Experiments find that WCl6 (298 K) has a heat capacity of 175 J/(mol K). Experiment gives Al2O3 (ceramic, 99% alumina ceramic, density 3.83 g/cm3, 300 K) a heat capacity of 79 J/(mol K). Experiment gives H2O (ice, 267.8 to 273 K) a heat capacity of 37.4 J/(mol K). Experiment gives S (298.15 K) a heat capacity of 22.56 J/(mol K). Experiments find that S (α, orthorhombic, 298 K) has a heat capacity of 22.64 J/(mol K). Experiment gives ZrCl3 (P-3m1, trigonal, 298 K) a heat capacity of 96.2 J/(mol K). Experiment gives Te (298 K) a heat capacity of 25.6 J/(mol K). Experiment gives Tb (298 K) a heat capacity of 28.91 J/(mol K). Experiment gives KH2AsO4 (tetragonal) a heat capacity of 132 J/(mol K). Experiment gives Ho (P63/mmc, hcp, 293 K) a heat capacity of 26.9 J/(mol K). Experiments find that RbI (Fm-3m, rock-salt, 298 K) has a heat capacity of 52.28 J/(mol K). Experiments find that S (monoclinic, 298 K) has a heat capacity of 23.68 J/(mol K).